Reported measurements

By experiment, one obtains for Ag (Drude plasma energy) a plasma energy of 9.2 eV.

Measurements on Au (300 K) yield a plasma energy of 8.2 eV.